Reported measurements

- HgCl2: heat of fusion (experimental) 19.04 kJ/mol
- NaI: heat of fusion (experimental) 22.2 kJ/mol
- Si (Fd-3m, diamond, marked uncertain): heat of fusion (experimental) 46.44 kJ/mol
- TlF (tetragonal): heat of fusion (experimental) 13.87 kJ/mol
- B2O3: heat of fusion (experimental) 23.01 kJ/mol
- K2Si2O5: heat of fusion (experimental) 35.2 kJ/mol
- Al2S3 (P63mc, hexagonal): heat of fusion (experimental) 56.48 kJ/mol
- HCN: heat of fusion (experimental) 8.41 kJ/mol
- Cd (P63/mmc, A3): heat of fusion (experimental) 6.3 kJ/mol
- YbF3: heat of fusion (experimental) 29.74 kJ/mol
- S (388 K): heat of fusion (experimental) 1.7 kJ/mol
- CaO: heat of fusion (experimental) 79.48 kJ/mol
- NaBO2 (hexagonal): heat of fusion (experimental) 33.5 kJ/mol
- Mg2Si: heat of fusion (experimental) 85.772 kJ/mol
- LaCl3: heat of fusion (experimental) 55.7 kJ/mol
- Li2SiO3 (Cmc21, orthorhombic): heat of fusion (experimental) 30.1 kJ/mol